By experiment, one obtains for OsSe2 (Pa-3, pyrite, for Os-Se) a bond length of 2.47 Å.